According to lab measurements, SrCO3 has a static permittivity of 8.9.
According to lab measurements, CuInSe2 (along c) has a static permittivity of 15.2.
In the laboratory, K0.5Na0.5NbO3 (ceramic, perovskite, 0.5 mol% Ca-doped, at 10 kHz) shows a static permittivity of 495.
In the laboratory, BaSm2Ti5O14 (ceramic, at 2 GHz) shows a static permittivity of 78.